Measured properties

Experiment gives Fe3(SO4)4(H2O)22 (P21/c, bilinite, X-ray density) a density of 2 g/cm³.
Experiments find that PbCrO4 (P21/c, crocoite) has a density of 6.1 g/cm³.
Experiment gives Xe (solid, 4 K) a density of 3.8 g/cm³.
Experiments find that Ir(NH3)6(NO3)3 (tetragonal, 288 K) has a density of 2.4 g/cm³.
Experiments find that Os (hexagonal) has a density of 22 g/cm³.
Experiment gives RhBi3 (β, metastable phase) a density of 11 g/cm³.
Experiments find that Pd77.5Cu6Si16.5 (amorphous) has a density of 11 g/cm³.
Experiment gives Ge (amorphous, film, sputtered at 300 K substrate temperature, may contain microvoids) a density of 4.8 g/cm³.
Experiments find that CdCr2S4 (Fd-3m, spinel) has a density of 4.2 g/cm³.
Experiment gives MnSO4(H2O)5 (triclinic, 288 K) a density of 2.1 g/cm³.
Experiment gives Ca7.97Mg9.47Fe0.56P12O48 (C2/c, stanfieldite, calculated from X-ray cell, 298 K) a density of 3 g/cm³.
Experiments find that Ca2Fe(PO4)2(H2O)4 (anapaite) has a density of 2.8 g/cm³.